composition, source, formation enthalpy [kJ/mol]
Pb2SiO4 (crystalline state), measured, -1310
FeS (α), measured, -95
"LiH (Fm-3m, NaCl type, 298 K)", measured, -91
LaF3, measured, -1730
CoTiO3 (298 K), measured, -1210
CrF4 (298 K), measured, -1250
(NH4)4CdCl6 (298 K), measured, -1660
"CdSeO3 (powder, 298.15 K)", measured, -577
GaI3 (orthorhombic), measured, -239
"HgBr2 (orthorhombic, 298.15 K)", measured, -166
KSCN, measured, -200
Sb2Se3 (orthorhombic), measured, -127